Measurements on W5Si3 yield a melting point of 2350 °C.
By experiment, one obtains for PFCl2 a melting point of -144 °C.
Measurements on Mo5Si3 yield a melting point of 2180 °C.
Measurements on Cu2FeSiS4 yield a melting point of 1023 °C.
By experiment, one obtains for Na5V12O32 a melting point of 535 °C.
By experiment, one obtains for NH4OH (solid) a melting point of -77 °C.
By experiment, one obtains for Zr3Ge a melting point of 1587 °C.
By experiment, one obtains for Re (hexagonal) a melting point of 3180 °C.
Measurements on Cs2O yield a melting point of 490 °C.
Measurements on Cu2CdSnSe4 (incongruent) yield a melting point of 780 °C.
Measurements on Pt20P7 (incongruent) yield a melting point of 590 °C.
By experiment, one obtains for DyCl3 a melting point of 648 °C.
Measurements on BaFe2O4 (approximate) yield a melting point of 1450 °C.
By experiment, one obtains for Hg(NO3)2(H2O)0.5 a melting point of 145 °C.
Measurements on LiNO3 yield a melting point of 255 °C.
By experiment, one obtains for Ca5(PO4)3(OH) (P63/m, hydroxyapatite) a melting point of 1660 °C.
Measurements on Pa yield a melting point of 1552 °C.
By experiment, one obtains for LiBH4 a melting point of 270 °C.
By experiment, one obtains for Ag0.279Zn0.721 (δ) a melting point of 632 °C.
By experiment, one obtains for FeS (approximate) a melting point of 1200 °C.
By experiment, one obtains for Ni3S2 (incongruent (peritectic)) a melting point of 806 °C.
Measurements on Ca3V2O8 yield a melting point of 1380 °C.
Measurements on (Fe0.22Co0.78)3V (L1_2 order lost above 950 C) yield a melting point of 1400 °C.
By experiment, one obtains for BBr3 a melting point of -47.5 °C.